Experimental results

- Ga (atomisation enthalpy at 300 K, 300 K): cohesive energy (experimental) 65 kcal/mol
- Ta (heat of atomisation): cohesive energy (experimental) 187 kcal/mol
- Re (P63/mmc, hcp, heat of sublimation): cohesive energy (experimental) 186.4 kcal/mol
- Al (298 K): cohesive energy (experimental) 78.7 kcal/mol
- Mg (heat of atomisation at 298 K, 298 K): cohesive energy (experimental) 35.1 kcal/mol
- Sr (tabulated as atomization energy of the element): cohesive energy (experimental) 39.1 kcal/mol
- CsCl (298 K): cohesive energy (experimental) 154 kcal/mol
- La (heat of atomization at 298 K, 298 K): cohesive energy (experimental) 102 kcal/mol